Laboratory data

- NdBa0.5Sr0.5Co1.8Cu0.2O5 (P4/mmm, tetragonal double perovskite, 2p1/2, Cu+ component, oxygen content 5+delta, for Cu): core-level binding energy (experimental) 952.8 eV
- Ag (4s, for Ag): core-level binding energy (experimental) 96.7 eV
- Li2CO3 (O 1s, for O): core-level binding energy (experimental) 531.5 eV
- Ti2O3 (film, 2p3/2, minor component of passive film on Ti-6Al-4V, for Ti): core-level binding energy (experimental) 456.8 eV
- LiF (1s, relative to vacuum, charging corrected, for Li): core-level binding energy (experimental) 60.7 eV
- Sn0.95Mn0.05O2 (P42/mnm, film, rutile, 2p1/2, C 1s set to 285 eV, for Mn): core-level binding energy (experimental) 654.06 eV
- ReO3 (4f7/2, for Re): core-level binding energy (experimental) 44.5 eV
- Na2SeO4 (Se 3p3/2, for Se): core-level binding energy (experimental) 165.8 eV
- TiN (Fm-3m, film, fcc, NaCl type, Ti 2p3/2, for Ti): core-level binding energy (experimental) 455.1 eV
- Co (2p1/2, for Co): core-level binding energy (experimental) 792.9 eV
- Rh2O3 (3d5/2, for Rh): core-level binding energy (experimental) 308.5 eV
- Cd(OH)2 (film, 3d5/2, for Cd, 300 K): core-level binding energy (experimental) 405 eV
- Cu2O (film, 2p3/2, as-deposited film, for Cu): core-level binding energy (experimental) 932.33 eV
- Cr2O3 (2p1/2, for Cr): core-level binding energy (experimental) 586.3 eV
- Nd (N3, for Nd): core-level binding energy (experimental) 225 eV
- Pu2O3 (4f7/2, for Pu): core-level binding energy (experimental) 424.7 eV
- NaClO3 (2p, for Cl): core-level binding energy (experimental) 205.7 eV
- Na2MoO4(H2O)2 (3d5/2, referenced to Au 4f7/2 = 83.0 eV, for Mo): core-level binding energy (experimental) 231.5 eV
- SiO2 (amorphous, film, 2p, P-implanted oxide, annealed in N2 at 1100 C, for P): core-level binding energy (experimental) 129.7 eV
- Al2O3 (O 1s, for O): core-level binding energy (experimental) 532.8 eV
- Se (3d5/2, for Se): core-level binding energy (experimental) 55.6 eV
- Te (approximate, for Te): core-level binding energy (experimental) 573 eV
- ZrO2 (3s, for Zr): core-level binding energy (experimental) 432 eV
- YPt2Al3 (Cmmm, Y 3d5/2, for Y): core-level binding energy (experimental) 156.9 eV